Q: What core-level binding energy has been measured for Ag (4p1/2, for Ag)?
A: 64.2 eV.